NdFe7.14Co2.86SiC0.5 (I41/amd, polycrystal, BaCd11 type) | measured | Curie temperature 540 K
Sm3Fe24.0Cr5.0H4.2 (C2/m, powder) | measured | Curie temperature 474 K
(Co0.5Mn0.5)2P (approximate) | measured | Curie temperature 583 K
MnTa4S8 (2H-type intercalate, approximate) | measured | Curie temperature 80 K